Experimental results

ZnO (Li-doped, high resistivity, 800 C annealed) | measured | elastic constant C44 42.3 GPa